Reported measurements

MgMn2O4 (spinel) by measurement -> Curie-Weiss temperature -450 K
GdNi5 by measurement -> Curie-Weiss temperature 30 K
Ag5Cr3F14 (powder) by measurement -> Curie-Weiss temperature -33 K
Mn3Ga5 (483 to 863 K) by measurement -> Curie-Weiss temperature 63 K
MnF2 (tetragonal) by measurement -> Curie-Weiss temperature -82 K
NdAlO3 (powder, Curie-Weiss fit 325-550 K) by measurement -> Curie-Weiss temperature -132 K
ZnMn2O4 by measurement -> Curie-Weiss temperature -450 K
UN (Fm-3m, NaCl type) by measurement -> Curie-Weiss temperature -247 K
CuCr2Se3.2Br0.8 by measurement -> Curie-Weiss temperature 360 K
Ba2MnS3 (Pnma, K2AgI3 type, Curie-Weiss fit above 300 K) by measurement -> Curie-Weiss temperature -210 K
KVF3 (Pm-3m, cubic perovskite) by measurement -> Curie-Weiss temperature -220 K
Co2AlO4 (Fd-3m, spinel, Co2+Co3+AlO4) by measurement -> Curie-Weiss temperature -30 K
CoMn2O4 (quenched from 1250 C) by measurement -> Curie-Weiss temperature -550 K
PrCo2Ge2 (I4/mmm) by measurement -> Curie-Weiss temperature -9 K